Experimental results

Be3Al2Si6O18 (hexagonal, 298 K) | measured | elastic constant C44 66.1 GPa
CaF2 (Fm-3m, fluorite, 298 K) | measured | elastic constant C44 33.9 GPa
Ge (300 K) | measured | elastic constant C44 66.7 GPa
Nb (Im-3m, bcc, 300 K) | measured | elastic constant C44 28.73 GPa